According to lab measurements, Ce5Si4 (P41212, Zr5Si4 type) has a unit cell of a = 7.93 Å, c = 15.04 Å. In the laboratory, AuSeCl shows a unit cell of a = 6.69 Å, b = 11.85 Å, c = 7.24 Å. According to lab measurements, FeB2P2O7(OH)5 (monoclinic) has a unit cell of a = 17.747 Å, b = 6.72 Å, c = 7.059 Å. In the laboratory, Na2MgCrF7 (orthorhombic weberite) shows a unit cell of a = 7.15 Å, b = 10.2 Å, c = 7.39 Å. According to lab measurements, TiO (Fm-3m, rocksalt, averaged NaCl-type cell, disordered vacancies) has a unit cell of a = 4.182 Å. In the laboratory, Mn (film, fcc, metastable, epitaxial on Pd (100), about 20 layers) shows a unit cell of a = 3.8 Å. In the laboratory, C60 (cubic closest packed (fcc)) shows a unit cell of a = 14.2 Å. In the laboratory, H422O542K26Na8S12V31Mo72 shows a unit cell of a = 47.177 Å, b = 42.46 Å, c = 26.497 Å.